Values from experiment

Experiment gives Mg2B2O5 (suanite) a density of 2.91 g/cm³.